Reported measurements

Bi (to Bi-II, 300 K) | lab-measured | transition pressure 2.55 GPa
KNO2 (270.2 K) | lab-measured | transition pressure 0.4903 GPa
Ba2NaNb5O15 (orthorhombic 2mm tungsten bronze, ferroelastic to paraelastic tetragonal 4mm, 298 K) | lab-measured | transition pressure 2.2 GPa
GaP (on increasing pressure, 298 K) | lab-measured | transition pressure 22 GPa
Xe (solid, metallization (insulator to metal), not a structural transition) | lab-measured | transition pressure 150 GPa
MgSiO3 (ilmenite, to perovskite, 2123 K) | lab-measured | transition pressure 22.2 GPa
NaCl (Fm-3m, B1, to B2, static compression, 298 K) | lab-measured | transition pressure 29 GPa
ZnO (P63mc, wurtzite, to rocksalt) | lab-measured | transition pressure 10 GPa
SmTe (Fm-3m, NaCl type, to CsCl type (coordination 6 to 8)) | lab-measured | transition pressure 13.5 GPa
InSb (ZnS type, to NaCl or NiAs type, coordination 4 to 6) | lab-measured | transition pressure 2.1 GPa
La (α, hP4 La type, to β-La, fcc, 298 K) | lab-measured | transition pressure 2.3 GPa
Ti (ω, AlB2 type hP3, to γ-Ti, oC4, 298 K) | lab-measured | transition pressure 116 GPa
SiO2 (α-quartz, to amorphous, irreversible, metastable amorphization) | lab-measured | transition pressure 25 GPa
LiV2O4 (Fd-3m, spinel, to rhombohedral R-3m, insulating, 10 K) | lab-measured | transition pressure 13 GPa
Na (incommensurate tI19.3 (Na-V), to hP4-La type (Na-VI), 298 K) | lab-measured | transition pressure 200 GPa
Hf (P63/mmc, α, hcp (Mg type), to Hf-III, AlB2 type hP3, 298 K) | lab-measured | transition pressure 38 GPa